Laboratory data

Experiment gives FePt3 (chemically ordered fcc, stoichiometric, chemically ordered bulk) a Néel temperature of 160 K.

Experiment gives VCl2 a Néel temperature of 35 K.

Experiments find that SrFeAsF has a Néel temperature of 130 K.

Experiments find that TbBi (Fm-3m, NaCl type) has a Néel temperature of 18 K.